- AlCl3 (monoclinic, 298.15 K): formation enthalpy (experimental) -704 kJ/mol
- BeS (298 K): formation enthalpy (experimental) -238 kJ/mol
- CaSO4 (anhydrite, 298 K): formation enthalpy (experimental) -1434.5 kJ/mol
- Bi2Se3O9 (polycrystal, 298.15 K): formation enthalpy (experimental) -1389.9 kJ/mol
- TaN (298 K): formation enthalpy (experimental) -252.4 kJ/mol
- In2O3 (C-type rare-earth oxide (bixbyite), 298 K): formation enthalpy (experimental) -926 kJ/mol
- MgSiO3 (orthoenstatite, 298 K): formation enthalpy (experimental) -1546 kJ/mol
- Al(OH)3 (298 K): formation enthalpy (experimental) -1270 kJ/mol